Reported measurements

Te (atomisation enthalpy at 298 K, 298 K) was studied experimentally, and its cohesive energy equals 193 kJ/mol.
Os (standard atomisation enthalpy) was studied experimentally, and its cohesive energy equals 782 kJ/mol.
W (sublimation enthalpy at 298 K, 298 K) was studied experimentally, and its cohesive energy equals 851 kJ/mol.
As measured, Ne (fcc, 0 K) is found to have a cohesive energy of 1.9 kJ/mol.
Au was studied experimentally, and its cohesive energy equals 368 kJ/mol.
Zn (hcp, atomization enthalpy at 298 K, 298 K) was studied experimentally, and its cohesive energy equals 130 kJ/mol.
Ce (enthalpy of sublimation at 298 K, 298 K) was studied experimentally, and its cohesive energy equals 430 kJ/mol.
CuBr was studied experimentally, and its cohesive energy equals 557 kJ/mol.